Fe3B7O13Br (powder, boracite, site A, for Fe, 13.2 K) by measurement -> quadrupole splitting 3.1 mm/s
Ce5Fe2B6 (Fe2 on R 3a site, for Fe, 80 K) by measurement -> quadrupole splitting 0.45 mm/s
Fe3(SO4)4(H2O)14 (römerite, octahedral Fe2+ site, larger-splitting doublet, for Fe, 298 K) by measurement -> quadrupole splitting 3.3 mm/s
OsO2 (189Os 69.6 keV transition, given as e2qQ/4 of the 3/2 ground state, for Os) by measurement -> quadrupole splitting 2 mm/s
AuSe (powder, β, Au(I) site, alternative nested doublet fit, minor α-AuSe and Au impurity, for Au) by measurement -> quadrupole splitting 5.9 mm/s
Fe7S8 (monoclinic pyrrhotite, six-peak spectrum 3, for Fe, 77 K) by measurement -> quadrupole splitting 0.12 mm/s
Fe9O3(Si6O17)(OH)5 (P21/c, deerite, Fe2+, inner doublet; natural sample, minor Mg, Al, for Fe, 77 K) by measurement -> quadrupole splitting 2.5 mm/s
Sn7F16 (Sn(II) site, for Sn) by measurement -> quadrupole splitting 1.3 mm/s
Fe3.15Ni17.85Sn2B6 (polycrystal, τ, site II, for Fe, 300 K) by measurement -> quadrupole splitting 0.29 mm/s